By experiment, one obtains for TiB2 (ceramic, hot-pressed) a density of 4.52 g/cm³. By experiment, one obtains for Mg6Cr2(CO3)(OH)16(H2O)4 (stichtite, measured specific gravity) a density of 2.16 g/cm³. By experiment, one obtains for Zn4Si2O7(OH)2(H2O) (Imm2, hemimorphite, 298 K) a density of 3.482 g/cm³. Measurements on MoSi2 (tetragonal, theoretical density) yield a density of 6.26 g/cm³. Measurements on Sb yield a density of 6.712 g/cm³. By experiment, one obtains for AgCl (chlorargyrite) a density of 5.6 g/cm³. By experiment, one obtains for ZrO2 (monoclinic, free from Hf) a density of 5.73 g/cm³. By experiment, one obtains for NiB (orthorhombic, theoretical density) a density of 7.17 g/cm³. By experiment, one obtains for H2O (ice, air-free, 273 K) a density of 0.9174 g/cm³. Measurements on LaF3 yield a density of 6 g/cm³. By experiment, one obtains for Bi2MoO6 (γ', X-ray density) a density of 7.45 g/cm³. By experiment, one obtains for MnZrF6 (directly measured density) a density of 3.2 g/cm³. By experiment, one obtains for Mg1.76Fe0.24SiO4 (olivine) a density of 3.37 g/cm³. Measurements on Sm2(SO4)3(H2O)8 (C2/c) yield a density of 2.96 g/cm³. Measurements on Cu (native copper, given as specific gravity) yield a density of 8.9 g/cm³. By experiment, one obtains for Cu3P (Cu3As type, 298 K) a density of 7.15 g/cm³. By experiment, one obtains for CuB(CN)4 (experimental density, not X-ray) a density of 1.94 g/cm³. By experiment, one obtains for Zr (293 K) a density of 6.49 g/cm³. Measurements on Na2SO4 (I, 993 K) yield a density of 2.64 g/cm³. Measurements on Fe3(PO4)2(H2O)8 (vivianite) yield a density of 2.64 g/cm³. Measurements on Sb (given as specific gravity, 298 K) yield a density of 6.7 g/cm³. Measurements on Li3BP2O8 (triclinic) yield a density of 2.637 g/cm³. By experiment, one obtains for KV(SO4)2(H2O)12 (alum, cubic, 293 K) a density of 1.783 g/cm³. By experiment, one obtains for MgO (Fm-3m, NaCl type, mean of several determinations) a density of 3.57 g/cm³. Measurements on LiGaO2 (orthorhombic) yield a density of 4.17 g/cm³. By experiment, one obtains for V (Im-3m, bcc, theoretical density from lattice) a density of 6.093 g/cm³. By experiment, one obtains for ZnS (β (cubic), theoretical density) a density of 4.1 g/cm³. By experiment, one obtains for V3Si (cubic) a density of 5.74 g/cm³. By experiment, one obtains for Bi4Se2S (R-3m, laitakarite) a density of 8.12 g/cm³. Measurements on KCu7TeO4(SO4)5Cl (P4/ncc, nabokoite, from unit cell) yield a density of 3.974 g/cm³. By experiment, one obtains for Zr(HPO4)2 (α) a density of 2.62 g/cm³. By experiment, one obtains for NiAl (Pm-3m, CsCl type (B2), theoretical density) a density of 5.91 g/cm³.